Experimental results

compound, source, Young's modulus [GPa]
"Al2O3 (ceramic, purity above 99.5%)", measured, 400
"WC (ceramic, 298 K)", measured, 703.3
In, measured, 11.7
"MoSi2 (ceramic, 95% dense)", measured, 406
"Mg (polycrystal, 298 K)", measured, 43.4
TiO2 (tetragonal), measured, 280
SrY2O4 (orthorhombic), measured, 162
Si3N4 (ceramic), measured, 308
"Cu (polycrystal, annealed drawn bar, approximate)", measured, 131
Au (cold rolled 50%), measured, 82.7
"W (from cubic elastic compliance, 1/s11, along [100])", measured, 408
"Pb (at superconducting transition, 7.22 K)", measured, 30.89
"C (amorphous, glassy carbon)", measured, 25
UO2 (ceramic), measured, 192
"Sn (tetragonal, 298 K)", measured, 50
"BN (polycrystal, cubic, bulk, 100 nm indent depth)", measured, 850
Be, measured, 299
"Si (computed from single-crystal stiffnesses, along [011])", measured, 168.9
Pt (isotropic), measured, 168
"SiC (film, CVD coating on graphite, 298 K)", measured, 420
"Al2O3 (R-3c, ceramic, α, 99% alumina ceramic, 773 K)", measured, 340
"Al2O3 (whisker, along its axis)", measured, 483
"Cu (engineering copper, average value)", measured, 117
Mg, measured, 44.7